HgO (orthorhombic) by measurement -> unit cell b = 3.51 Å, c = 5.5 Å
Co9S8 (pentlandite type, cubic) by measurement -> unit cell a = 9.93 Å
DyCo2Fe2B (P6/mmm, CeCo4B type, 298 K) by measurement -> unit cell a = 5.05 Å, c = 6.88 Å
ZrTe5 (orthorhombic, 298 K) by measurement -> unit cell a = 3.99 Å, b = 14.5 Å, c = 13.73 Å
Pt3Fe (isoferroplatinum) by measurement -> unit cell a = 3.87 Å
NaMnO2 (β) by measurement -> unit cell a = 2.86 Å, b = 6.34 Å, c = 4.79 Å
Fe4N (Pm-3m, film, γ' antiperovskite, polycrystalline 163 nm film on Si(100)) by measurement -> unit cell a = 3.8 Å
HBr (orthorhombic, ordered, deuterated, DBr, 84 K) by measurement -> unit cell b = 5.61 Å, c = 6.12 Å
La6MnGe2S14 (P63) by measurement -> unit cell a = 10.35 Å, c = 5.78 Å
TiO2 (I41/amd, anatase, nonstandard C-centred cell, Z = 8) by measurement -> unit cell a = 5.36 Å, c = 9.53 Å
Ca2Mn5Be4P6O24(OH)4(H2O)6 (roscherite) by measurement -> unit cell a = 15.87 Å, b = 11.85 Å, c = 6.61 Å
NaAlSi3O8 (albite, 298 K) by measurement -> unit cell a = 8.14 Å, b = 12.79 Å, c = 7.15 Å
RuAsSe (arsenopyrite type, 298 K) by measurement -> unit cell b = 6.06 Å
Ni5P4 (P63mc, Ni5P4 type) by measurement -> unit cell a = 6.8 Å
Ac (Fm-3m, fcc) by measurement -> unit cell a = 5.32 Å
MoN (hexagonal) by measurement -> unit cell a = 2.87 Å, c = 2.81 Å